According to lab measurements, Mg2SiO4 (wadsleyite (β), anhydrous) has a shear modulus of 112 GPa.
In the laboratory, ZnO (P63mc, polycrystal, zincite, 99% dense, 298 K) shows a shear modulus of 44 GPa.
In the laboratory, Te (polycrystal) shows a shear modulus of 15 GPa.
In the laboratory, As2Se3 (amorphous) shows a shear modulus of 7 GPa.
According to lab measurements, Al (polycrystal, value given for Al and Al alloys, 298 K) has a shear modulus of 28 GPa.
According to lab measurements, Si3N4 (ceramic, hot-pressed, 298 K) has a shear modulus of 119 GPa.
According to lab measurements, SiC (ceramic, typical polycrystalline ceramic, density 3.16 g/cm3) has a shear modulus of 181 GPa.
According to lab measurements, MgO (derived from single-crystal elastic compliances, along [100], 298 K) has a shear modulus of 155 GPa.
According to lab measurements, Be (298 K) has a shear modulus of 135 GPa.
According to lab measurements, TiO2 (298 K) has a shear modulus of 114 GPa.
According to lab measurements, Cu (Fm-3m, A1 (fcc)) has a shear modulus of 48 GPa.
According to lab measurements, FeAl2O4 (hercinite) has a shear modulus of 84 GPa.
According to lab measurements, Ge (Fd-3m) has a shear modulus of 55 GPa.
In the laboratory, Nb (bcc) shows a shear modulus of 38 GPa.
In the laboratory, CaO (lime, 298 K) shows a shear modulus of 81 GPa.
According to lab measurements, SiO2 (amorphous, fused silica, isotropic glass, 298 K) has a shear modulus of 31 GPa.